Measured properties

Cs3ZrF7 (face-centered cubic, stoichiometric composition) | lab-measured | refractive index 1.5
(NH4)9(WO3)5F9 (at 589 nm, greatest principal value) | lab-measured | refractive index 1.8
Na2Cr2O7(H2O)2 (P21/m, at 589 nm, monoclinic, least principal value) | lab-measured | refractive index 1.7
ZnSO4 (at 589 nm, zincosite, least principal value) | lab-measured | refractive index 1.7
K3Fe(CN)6 (at 589 nm, monoclinic, least principal value, 298 K) | lab-measured | refractive index 1.6
ZnS (at 9000 nm) | lab-measured | refractive index 2.2
Mg2Al4Si5O18 (at 589 nm, indialite, along c) | lab-measured | refractive index 1.5
KB5O8(H2O)4 (at 589 nm, santite, single value given for orthorhombic crystal) | lab-measured | refractive index 1.4
Mg9B2O12(H2O)8 (P-1, at 589 nm, wightmanite, middle principal value) | lab-measured | refractive index 1.6
KAl2(PO4)2F(H2O)4 (at 589 nm, orthorhombic, greatest principal value) | lab-measured | refractive index 1.5
(PbMg0.3333Nb0.6667O3)0.62(PbTiO3)0.38 (at 1550 nm, tetragonal, in the basal plane, 353 K) | lab-measured | refractive index 2.5
SrS (at 590 nm) | lab-measured | refractive index 2.1
(NH4)2Ni(SO4)2(H2O)6 (at 589 nm, greatest principal value) | lab-measured | refractive index 1.5
Al2SiO5 (at 589 nm, andalusite, middle principal value) | lab-measured | refractive index 1.6
AlN (P63mc, at 400 nm, wurtzite) | lab-measured | refractive index 2.2
TiO2 (P42/mnm, at 500 nm, rutile) | lab-measured | refractive index 2.7
Ce2(MoO4)3 (at 667 nm, tetragonal, along c) | lab-measured | refractive index 2
ZnS (ceramic, at 1000 nm, hot pressed, 298 K) | lab-measured | refractive index 2.3
HfTiO4 (film, at 550 nm, orthorhombic, as deposited, XPS Hf:Ti 0.48:0.52) | lab-measured | refractive index 2.1
Mn2O3 (Ia-3, at 589 nm, bixbyite) | lab-measured | refractive index 2.5
MgFe(SO4)2(OH)(H2O)7 (at 589 nm, botryogen, greatest principal value) | lab-measured | refractive index 1.6
KHCO3 (at 486.1 nm, least principal value) | lab-measured | refractive index 1.4
CaCO3 (R-3c, calcite, visible light, in the basal plane) | lab-measured | refractive index 1.7
Ca2BAsO4(OH)4 (I-4, at 589 nm, cahnite, in the basal plane) | lab-measured | refractive index 1.7
ZnO (293 K) | lab-measured | refractive index 1.9
SiO2 (amorphous, at 365.5 nm, fused silica) | lab-measured | refractive index 1.5
CaSnB2O6 (at 589 nm, nordenskiöldine, along c) | lab-measured | refractive index 1.7
Cu(UO2)2(PO4)2(H2O)8 (at 589 nm, metatorbernite, single value) | lab-measured | refractive index 1.6
FeTa2O6 (P42/mnm, at 589 nm, tapiolite, along c) | lab-measured | refractive index 2.4
BeO (film, at 193 nm, evaporated film) | lab-measured | refractive index 1.8
AlP (F-43m, zincblende, near the band gap energy, 298 K) | lab-measured | refractive index 3
(NH4)3ScF6 (at 589 nm, in the basal plane) | lab-measured | refractive index 1.5